Experimental results

By experiment, one obtains for FePO4(H2O)2 (298 K) a formation enthalpy of -441 kcal/mol.
By experiment, one obtains for Na2Si2O5 (SOL-A, 298 K) a formation enthalpy of -590 kcal/mol.
Measurements on HgO (yellow form) yield a formation enthalpy of -22 kcal/mol.
Measurements on BeSO4 (298 K) yield a formation enthalpy of -286 kcal/mol.
By experiment, one obtains for CaO a formation enthalpy of -152 kcal/mol.
By experiment, one obtains for CdSe (P63mc, wurtzite, 298 K) a formation enthalpy of -35 kcal/mol.
Measurements on Th3N4 (298 K) yield a formation enthalpy of -310 kcal/mol.
By experiment, one obtains for Co2S3 (298 K) a formation enthalpy of -51 kcal/mol.